Measured properties

Fe2O3 (R-3c, hematite, below Morin temperature near 260 K) | experimental | magnetic order antiferromagnetic
PrCo4B | experimental | magnetic order ferromagnetic
MnIn0.3Cr1.7S4 (Fd-3m, spinel) | experimental | magnetic order ferrimagnetic
DyMnO3 (long-wavelength modulated Mn order) | experimental | magnetic order antiferromagnetic
TbIr2Si2 (I) | experimental | magnetic order antiferromagnetic
LaMn0.7Cr0.3O3 | experimental | magnetic order ferromagnetic
Pt2MnGa | experimental | magnetic order antiferromagnetic
CeCu3Fe4O12 (Im-3, A-site-ordered quadruple perovskite) | experimental | magnetic order antiferromagnetic
FeTe (hexagonal, ultrathin CVD nanoplates) | experimental | magnetic order ferromagnetic
PrNiO3 (orthorhombic) | experimental | magnetic order antiferromagnetic
Yb2Cu2O5 (Pna21, polycrystal, Ho2Cu2O5 type, Cu moments; rare-earth ordering more complex) | experimental | magnetic order antiferromagnetic
Ru2FeSn (Heusler) | experimental | magnetic order ferromagnetic